Experimental results

| formula | band gap [eV], measured |
|---|---|
| Ga0.959Mn0.041As (film, Be-doped, MBE-grown, photomodulated reflectance) | 1.46 |
| Ba2Cr4GeSe10 (triclinic) | 0.64 |